Experimental results

composition	diffusion prefactor D0 (experimental) [cm²/s]
Co0.8Ni0.2 (polycrystal, paramagnetic region, for Ni, 1363 to 1519 K)	0.41
Si (for Si)	154
Ni0.5001Ga0.4999 (polycrystal, for Ga, 1083 to 1384 K)	0.0936
Fe0.755Ni0.244Ti0.001 (for Fe, 1273 to 1473 K)	2.38
Fe (with 0.012% Sn, for Fe, 1323 to 1623 K)	0.297
Nb (polycrystal, chemical diffusion, 0-5 at.% Zr, for Zr, 2070 to 2370 K)	1.2
GaAs (for Cr, 1023 to 1273 K)	2.04e-06
SiO2 (amorphous, fused silica, Ilmenau silica glass, homogeneous region, for Na, 1473 to 1673 K)	7.67e-05
Ti (for Fe, 973 to 1123 K)	0.00012
Cr0.18Ti0.82 (polycrystal, for Cr, 1198 to 1453 K)	0.09
Sn (for Cd, along c, 463 to 498 K)	220
Co (for Co, 1273 to 1573 K)	0.2